Task: give the experimental result for MgTiO3 (R-3, polycrystal, ilmenite structure).
Answer: longitudinal speed of sound 8.4 km/s